Measured properties

Experiments find that CaHPO4 (monetite) has a unit cell of a = 6.91 Å, b = 6.63 Å, c = 6.99 Å. Experiment gives Na4SnSe4(H2O)16 (monoclinic) a unit cell of a = 8.673 Å, b = 16.563 Å, c = 8.647 Å. Experiment gives NaCa2Mg5Si7AlO22F2 (fluor-edenite, monoclinic amphibole) a unit cell of a = 9.85 Å, b = 18 Å, c = 5.28 Å. Experiment gives ThTe3 (monoclinic) a unit cell of a = 6.14 Å, b = 4.31 Å, c = 10.44 Å. Experiment gives Si (P63/mmc, δ (αLa type), metastable, recovered from high pressure, 298 K) a unit cell of a = 3.8 Å, c = 6.28 Å. Experiment gives Cs3UO2F5 (cubic) a unit cell of a = 9.869 Å. Experiment gives Y2Ba4Cu7O15 a unit cell of a = 3.85 Å, b = 3.87 Å, c = 50.3 Å. Experiment gives Ca2SnS4 (orthorhombic) a unit cell of c = 6.538 Å.